Reported measurements

## Ca9Y(PO4)7 (R3c, powder, whitlockite-type)
Measured results
unit cell: a = 10.431 Å, c = 37.334 Å

## Ni49.2Mn29.6Ga21.2 (10M martensite (five-layer modulated))
Measured results
unit cell: a = 5.94 Å, b = 5.94 Å, c = 5.59 Å

## GdCrO3 (orthorhombic perovskite)
Measured results
unit cell: a = 5.301 Å, b = 5.533 Å, c = 7.599 Å

## ZnGa2S4 (defect chalcopyrite or defect stannite, 298 K)
Measured results
unit cell: a = 5.26 Å, c = 10.4 Å